Values from experiment

Q: What heat of fusion has been measured for ErCl3 (C2/m, AlCl3 type)?
A: 7.8 kcal/mol.

Task: give the experimental result for Na5Pb2.
Answer: heat of fusion 12 kcal/mol

Q: What heat of fusion has been measured for TlI?
A: 3.5 kcal/mol.

Q: What heat of fusion has been measured for Tl?
A: 1 kcal/mol.